Experimental results

By experiment, one obtains for ThO2 (Fm-3m, C1 (fluorite)) a unit cell of a = 5.584 Å.